Ta2O5 (film, grown by anodic oxidation) was studied experimentally, and its breakdown field equals 3 MV/cm.

As measured, Al2O3 (film, printed from nitrate solution, UV-treated, annealed at 250 C, stoichiometry not verified) is found to have a breakdown field of 5.1 MV/cm.

As measured, NaBr is found to have a breakdown field of 1 MV/cm.

SiC (P63mc, film, 1e+16 carriers per cm³, 6H, n-type epilayer, Au Schottky diode without edge termination, lowered by field crowding at contact edge) was studied experimentally, and its breakdown field equals 1.9 MV/cm.

SiC (4H, along c) was studied experimentally, and its breakdown field equals 2.2 MV/cm.

As measured, CaF2 (at 1060 nm, optical breakdown, 30 ps Nd:YAG laser pulses) is found to have a breakdown field of 14.44 MV/cm.

As measured, GaN (300 K) is found to have a breakdown field of 3 MV/cm.

As measured, SiC (F-43m, 3C, approximate) is found to have a breakdown field of 1.8 MV/cm.

As measured, Si (Fd-3m, cubic diamond, approximate, 298 K) is found to have a breakdown field of 0.3 MV/cm.

SiC (4H, maximum reported value, 300 K) was studied experimentally, and its breakdown field equals 5 MV/cm.

SiC (F-43m, 3C, 298 K) was studied experimentally, and its breakdown field equals 1.4 MV/cm.

As measured, SiO2 (amorphous, film, PECVD oxide on n-type 3C-SiC, MOS capacitor, N2O anneal 1100 °C) is found to have a breakdown field of 8.2 MV/cm.